Reported measurements

Measurements on SrFe12O19 yield a Curie temperature of 750 K.
Measurements on Dy (spiral to ferromagnet, first order) yield a Curie temperature of 85 K.
By experiment, one obtains for Pt0.98Co0.02 (polycrystal, magnetic ordering temperature, approximate) a Curie temperature of 23.7 K.
Measurements on Ba3Co2Fe24O41 (Z-type hexagonal ferrite) yield a Curie temperature of 683 K.
Measurements on Ba2FeReO6 (Fm-3m, ceramic, cubic double perovskite) yield a Curie temperature of 318 K.
Measurements on CdCr2S4 yield a Curie temperature of 84.5 K.
By experiment, one obtains for CaFe0.5Re0.5O3 a Curie temperature of 538 K.
Measurements on Fe80P10B10 (amorphous) yield a Curie temperature of 637 K.
Measurements on Dy3Co11B4 (P6/mmm) yield a Curie temperature of 365 K.
By experiment, one obtains for Gd3Co1.5Fe2Ge1.5O12 a Curie temperature of 221 K.
By experiment, one obtains for CeRu2Si0.5Ge1.5 a Curie temperature of 10 K.
By experiment, one obtains for LaKMnMoO6 (P222, powder, orthorhombic double perovskite) a Curie temperature of 180 K.
By experiment, one obtains for MnP (Pnma, ferromagnetic only between 47 K and Tc) a Curie temperature of 291 K.
Measurements on Fe7Se8 yield a Curie temperature of 455 K.
Measurements on Tb0.2Gd0.8Al2 (in a field of 19 kOe) yield a Curie temperature of 168 K.
Measurements on EuO (Fm-3m, NaCl type, approximate) yield a Curie temperature of 70 K.
By experiment, one obtains for UGa2 a Curie temperature of 127 K.
Measurements on MnSi yield a Curie temperature of 30 K.
Measurements on CeCuSi2 (Cmcm, CeNiSi2 type) yield a Curie temperature of 11 K.
Measurements on La0.977Mn0.977O3 (Pnma, orthorhombic perovskite, mixed ferromagnetic and antiferromagnetic order) yield a Curie temperature of 160 K.
Measurements on Gd0.9Th0.1 yield a Curie temperature of 244 K.
Measurements on Ni48.8Mn29.7Ga21.5 yield a Curie temperature of 368 K.
By experiment, one obtains for La0.67Ca0.33MnO3 (film, thick film on LaAlO3, sintered 1400 C in oxygen, 1 T field) a Curie temperature of 264 K.
Measurements on NdCo2B2 yield a Curie temperature of 27 K.
Measurements on PrCo4BH yield a Curie temperature of 219 K.
By experiment, one obtains for LiCo0.5Mn1.5O4 a Curie temperature of 50 K.
Measurements on Co7Y2 yield a Curie temperature of 640 K.
By experiment, one obtains for LaCoPO a Curie temperature of 43 K.
Measurements on Y2.89La0.11Ga0.78Fe4.22O12 (film, garnet, ferrimagnetic Néel temperature) yield a Curie temperature of 455 K.
Measurements on TmFe4B yield a Curie temperature of 610 K.
Measurements on Ga0.95Mn0.05As (film, 5 nm epitaxial layer on (100) GaAs, estimated from FMR spectra) yield a Curie temperature of 130 K.
Measurements on Tb2Co7B3 (P6/mmm) yield a Curie temperature of 355 K.